Experiments find that Ho (low-temperature limit) has a Debye temperature of 190 K.

Experiment gives Zn (from low-temperature specific heat, calorimetric) a Debye temperature of 308 K.

Experiments find that Fe (Im-3m, α) has a Debye temperature of 470 K.

Experiment gives KBr (calorimetric) a Debye temperature of 171 K.

Experiments find that Ar (solid) has a Debye temperature of 100 K.

Experiments find that Zn (fit at T near theta/2, calorimetric) has a Debye temperature of 250 K.

Experiments find that C (diamond, approximate value) has a Debye temperature of 2200 K.

Experiments find that InSb (elastic) has a Debye temperature of 208 K.

Experiment gives Pa (calorimetric) a Debye temperature of 185 K.

Experiments find that InSb (F-43m, zinc blende, average value) has a Debye temperature of 206 K.

Experiment gives FeS2 (calorimetric) a Debye temperature of 630 K.

Experiment gives La1.85Ba0.15CuO4 (from T^3 term, calorimetric) a Debye temperature of 440 K.

Experiments find that Na8Si46 (Pm-3n, clathrate type-I, calorimetric) has a Debye temperature of 542 K.

Experiment gives Zn (calorimetric) a Debye temperature of 316 K.

Experiments find that NaBr (measured at about half the Debye temperature) has a Debye temperature of 225 K.

Experiment gives PuO2 (from Debye-Waller factor, using Pu mass only, diffraction) a Debye temperature of 256 K.